Values from experiment

Task: give the experimental result for AuCl3.
Answer: monoclinic angle β 113.3 °

Task: give the experimental result for Gd2Cl3.
Answer: monoclinic angle β 117.66 °

Q: What monoclinic angle β has been measured for Se (γ, monoclinic)?
A: 93.61 °.

Task: give the experimental result for BPS4 (monoclinic).
Answer: monoclinic angle β 75 °

Q: What monoclinic angle β has been measured for Rb2NpF7 (K2NbF7 type)?
A: 90 °.

Task: give the experimental result for Nb2PdS6.
Answer: monoclinic angle β 114.7 °

Task: give the experimental result for Tb2O3 (monoclinic).
Answer: monoclinic angle β 100.1 °

Task: give the experimental result for KFeBP2O8(OH) (monoclinic).
Answer: monoclinic angle β 101.18 °

Q: What monoclinic angle β has been measured for SmCl3(H2O)6?
A: 93.67 °.

Task: give the experimental result for Cs3(AuBr4)2Br3.
Answer: monoclinic angle β 93.65 °

Task: give the experimental result for NbON (ZrO2-type (monoclinic)).
Answer: monoclinic angle β 100.23 °

Q: What monoclinic angle β has been measured for AgPbCu2Bi5S10 (cupropavonite)?
A: 93.5 °.